Laboratory data

## SiO2 (amorphous, film, thermal oxide, from mobile ion drift mobility, for K)
Lab-measured results
activation energy of ionic conduction: 1.1 eV

## NaNO2 (paraelectric, Y-cut, approximate value, along Y)
Lab-measured results
activation energy of ionic conduction: 1.5 eV